Reported measurements

Task: give the experimental result for NdMn2Ge2 (I4/mmm, powder, ThCr2Si2 type, at 20 kOe, 4.2 K).
Answer: saturation moment per atom 1.2 μB

Q: What saturation moment per atom has been measured for BaFe12O19 (P63/mmc, M-type, magnetoplumbite)?
A: 0.62 μB.

Q: What saturation moment per atom has been measured for UGe2 (orthorhombic, as T approaches 0 K, along a)?
A: 0.49 μB.

Q: What saturation moment per atom has been measured for Co (from saturation magnetisation, given as unpaired spins per atom)?
A: 1.7 μB.